Au (600 K) by measurement -> thermal conductivity 298 W/(m K)
Al2O3 (ceramic, 99% alumina, sintered, not fully dense, 673 K) by measurement -> thermal conductivity 10.5 W/(m K)
AgCl (323 K) by measurement -> thermal conductivity 1.1 W/(m K)
Be (800 K) by measurement -> thermal conductivity 106 W/(m K)
Al2O3 (ceramic, 99.5% alumina, sintered, not fully dense, 1073 K) by measurement -> thermal conductivity 7.11 W/(m K)
SrF2 (cubic, 300 K) by measurement -> thermal conductivity 8.3 W/(m K)
Ag (373 K) by measurement -> thermal conductivity 410 W/(m K)
AlN (ceramic, porosity below 0.3%, 300 K) by measurement -> thermal conductivity 260 W/(m K)
Tl0.5Co4Sb11.5Sn0.5 (Im-3, filled skutterudite, lattice part, 298 K) by measurement -> thermal conductivity 2.3 W/(m K)
Bi2Te3 (p-type) by measurement -> thermal conductivity 2.5 W/(m K)
Te (trigonal, along c, 273 K) by measurement -> thermal conductivity 3.6 W/(m K)
Na by measurement -> thermal conductivity 132.72 W/(m K)